KGaGeSe4 is a semiconductor whose bandgap is around 2.32 eV. K4GeP4S12 is a semiconductor whose bandgap is about 3.0 eV.